Measured properties

Pb (at 1060 nm, 298 K) by measurement -> refractive index 1.41
Na0.8Ca0.2Al1.2Si2.8O8 (at 589 nm, oligoclase, greatest principal value) by measurement -> refractive index 1.547
KPu(SO4)2(H2O)1 (at 589 nm, greatest principal value) by measurement -> refractive index 1.633
SiO2 (amorphous, at 120977 nm) by measurement -> refractive index 1.9665
Na0.482Ca0.518Al1.518Si2.482O8 (at 589 nm, plagioclase (labradorite), low-temperature, greatest principal value) by measurement -> refractive index 1.5621
BaTiO3 (at 546 nm, tetragonal 4mm, in the basal plane, 303 K) by measurement -> refractive index 2.437
KFe3(SO4)2(OH)6 (R3m, at 589 nm, jarosite, in the basal plane) by measurement -> refractive index 1.82
Be2SiO4 (at 589 nm, middle principal value) by measurement -> refractive index 1.654
Ca(UO2)2(AsO4)2(H2O)8 (P4/nmm, at 589 nm, meta-uranospinite, biaxial sample, least principal value) by measurement -> refractive index 1.591
CuSO4 (at 589 nm, greatest principal value, 298 K) by measurement -> refractive index 1.739
Na3.55K0.11Ca1.99Mg0.03Sr0.02Ba0.03Al8.17Fe0.06Si39.90O96(H2O)28.42 (Cmcm, at 589 nm, mordenite, natural hydrated mineral, composition from same locality, middle principal value) by measurement -> refractive index 1.475
ZnO (powder, white pigment, average index) by measurement -> refractive index 2.02
(NH4)2Zn(SO4)2(H2O)6 (P21/c, at 589 nm, greatest principal value) by measurement -> refractive index 1.4996
La(PO3)3 (amorphous, at 546.1 nm) by measurement -> refractive index 1.6
Tl2H4(SO4)3 (at 589 nm, only one index listed) by measurement -> refractive index 1.619
TiO2 (I41/amd, at 550 nm, anatase, weighted mean over directions) by measurement -> refractive index 2.54
SiO2 (at 588.997 nm, quartz, absolute index (relative to vacuum), in the basal plane, 133 K) by measurement -> refractive index 1.5449
MnF2 (P42/mnm, at 589 nm, rutile, greatest principal value) by measurement -> refractive index 1.501
CoSO4(H2O)5 (at 589 nm, least principal value) by measurement -> refractive index 1.53
K2ZrSi2O7 (at 589 nm, middle principal value) by measurement -> refractive index 1.715
C (Fd-3m, at 547 nm, diamond, synthetic, cubo-octahedral crystals, mean value) by measurement -> refractive index 2.4243
K4CaV10O28(H2O)12 (at 589 nm, greatest principal value) by measurement -> refractive index 1.85
As39Se61 (amorphous, at 1500 nm) by measurement -> refractive index 2.81
NdSF (tetragonal, PbFCl type, least principal value) by measurement -> refractive index 2.04